composition, source, Debye temperature [K]
Cu, experimental, 325
"Na (fitted to electrical resistivity, resistivity)", experimental, 200
"Ag (from low-temperature heat capacity, calorimetric)", experimental, 226.5
"Al68Cu17Ru15 (icosahedral quasicrystal, from T^3 coefficient, calorimetric)", experimental, 600